Values from experiment

EuS (Fm-3m, rocksalt, 298 K) by measurement -> band gap 1.65 eV
Si (black silicon (nanotextured surface), approximate) by measurement -> band gap 1.1 eV
AlP (zincblende, 0 K) by measurement -> band gap 2.52 eV
CdF2 (Fm-3m, cubic fluorite) by measurement -> band gap 8.0 eV
AlSb (293 K) by measurement -> band gap 1.7 eV
Dy2S3 (orthorhombic) by measurement -> band gap 1.77 eV
CuIn(Se0.87S0.13)2 (film, solution-processed film, 45 nm grains) by measurement -> band gap 1.1 eV
InP (extrapolated to 0 K, optical measurements, 0 K) by measurement -> band gap 1.42 eV
TlSbS2 (indirect, reflectivity, 300 K) by measurement -> band gap 1.56 eV
Ga2Te3 (zinc blende) by measurement -> band gap 1.35 eV
Ag2ZnSiS4 (monoclinic, direct) by measurement -> band gap 3.28 eV
CdGe0.32Sn0.68P2 (direct, 300 K) by measurement -> band gap 1.33 eV
CuNb2O6 by measurement -> band gap 1.9 eV
CuInSe2 (approximate) by measurement -> band gap 1.05 eV
Si (low doping) by measurement -> band gap 1.12 eV
CuInSe2 (chalcopyrite, direct) by measurement -> band gap 1.0 eV
Sb2Se3 (direct, approximate) by measurement -> band gap 1.2 eV
InSb (cubic, 300 K) by measurement -> band gap 0.18 eV
HfO2 by measurement -> band gap 6.0 eV
Ga2O3 (R-3c, α, corundum) by measurement -> band gap 5.1 eV
CdS (P63mc, greenockite) by measurement -> band gap 2.6 eV
Zn0.72Cd0.28Se0.92Te0.08 (film, low temperature, epitaxial layer, photocurrent spectra) by measurement -> band gap 2.36 eV
ZnSe (F-43m, sphalerite, 298 K) by measurement -> band gap 2.58 eV
Ga0.29In0.71As (polycrystal, direct, n = 5e16 to 2.5e18 cm-3, photoconductivity, 300 K) by measurement -> band gap 0.56 eV